compound & method & unit cell \\
\hline
Cd3In2Se3Te3 (I-4, polycrystal, thiogallate) & experiment & a = 6.03 Å \\
Mg3P2 (cubic) & experiment & a = 12.034 Å \\